Measured properties

compound & method & thermal conductivity [W/(m K)] \\
\hline
Al (99.5% purity, 293 K) & experiment & 226 \\
SiC (1148 K) & experiment & 42 \\
Si3N4 (ceramic, β, self-reinforced, elongated grains, 298 K) & experiment & 80 \\
Cd (at STP) & experiment & 93 \\
Si (film, polycrystalline CMOS gate poly-Si film) & experiment & 22.4 \\
Sb2Te3 (rhombohedral, doped, along c, 298 K) & experiment & 2.4 \\
GaAs (2e+16 carriers per cm³, n-type, carriers at 77 K, 150 K) & experiment & 105 \\
Be (near room temperature) & experiment & 200 \\
ThO2 (density 9110 kg/m3, 600 K) & experiment & 6.6 \\
MgAl2O4 (ceramic, 298 K) & experiment & 20.4 \\
ZrO2 (ceramic, sintered, 0% porosity, 2000 K) & experiment & 2 \\
LaCrO3 (473 K) & experiment & 5 \\
Al2O3 (film, cross-plane, 0.173-0.462 um film on silicon) & experiment & 0.72 \\
Fe (Im-3m, alpha, bcc, 273 K) & experiment & 75.3 \\
Mg2SiO4 (forsterite, along c, 300 K) & experiment & 5.06 \\
LiF (Fm-3m, 250 K) & experiment & 19 \\